Experimental results

[measured] NiMnSb: Curie-Weiss temperature = 910 K